Reported measurements

## Cs2Zn(SO4)2(H2O)6 (293 K)
Measured results
density: 2.9 g/cm³

## Cu3AsS4 (luzonite, specific gravity of mineral)
Measured results
density: 4.4 g/cm³

## Cs2Ce(SO4)3(H2O)2 (298 K)
Measured results
density: 3.5 g/cm³

## Bi2Te3 (R-3m, rhombohedral)
Measured results
density: 7.8 g/cm³

## Cu5FeS4 (bornite, 298 K)
Measured results
density: 5.1 g/cm³

## LiYO2 (laser host, lightly Yb-doped)
Measured results
density: 4.1 g/cm³

## K2MnCl4(H2O)2 (I4/mmm, tetragonal)
Measured results
density: 2.3 g/cm³

## P4S4 (C2/c, α)
Measured results
density: 2.3 g/cm³